Values from experiment

## SrTiO3 (La-doped, 300 K)
Measured results
thermal conductivity: 11 W/(m K)

## TiO2 (polycrystal, rutile, 298 K)
Measured results
thermal conductivity: 5.12 W/(m K)

## Ti1.025S2 (lattice part, in-plane, in the basal plane, 700 K)
Measured results
thermal conductivity: 1.1 W/(m K)

## SiC (α)
Measured results
thermal conductivity: 110 W/(m K)

## MgO (200 K)
Measured results
thermal conductivity: 91 W/(m K)

## BN (P63/mmc, film, hexagonal (h-BN), three layers thick, in the basal plane, 298 K)
Measured results
thermal conductivity: 602 W/(m K)

## MgO (>99.9% purity, 573 K)
Measured results
thermal conductivity: 16 W/(m K)

## W (bcc, 298 K)
Measured results
thermal conductivity: 166 W/(m K)